Laboratory data

| compound | shear modulus [GPa], measured |
|---|---|
| Th (0 K) | 29 |
| Pt (fcc) | 61 |
| SiO2 (amorphous, fused silica) | 30.9 |
| Pu (α) | 43.4 |
| Sc | 29.1 |
| Pd (polycrystal, coarse-grained, 298 K) | 47.5 |
| Pd (Fm-3m, fcc, 873 K) | 41.7 |
| Ni (polycrystal, nanocrystalline electrodeposit, grain size 96 nm, quasi-isotropic) | 89.52 |
| BaO (Fm-3m, rock salt, adiabatic, Hill average of single-crystal constants, 280 K) | 36.7 |
| Cu (polycrystal) | 48.2 |
| Si (isotropic aggregate from single-crystal elastic data) | 66.6 |
| ZnS (polycrystal, β) | 31.8 |
| UO2 | 94 |
| NaCl (rocksalt) | 14.5 |
| BaTiO3 (polycrystal, tetragonal, 293 K) | 67 |
| MgO (Fm-3m, periclase, isotropic aggregate (VRH), 298 K) | 131 |
| Be (298 K) | 137.7 |
| Li | 4.24 |
| Ca (Fm-3m, α (A1), 298 K) | 7.9 |
| Be (P63/mmc, hcp, annealed, 298 K) | 156 |
| Ce (γ) | 12.1 |
| Sn | 19 |
| Al (annealed, 298 K) | 25 |
| CsBr (Pm-3m, CsCl structure, Hill average of single-crystal constants, 293 K) | 8.84 |